For KV3Sb5, the forbidden gap is zero. VTa3S6 has no forbidden gap: it is a metal.